Values from experiment

composition	density (measured) [g/cm³]
CaZn2(PO4)2(H2O)2 (parascholzite, calculated from X-ray cell)	3.1
B4C (ceramic, average over several tests)	2.51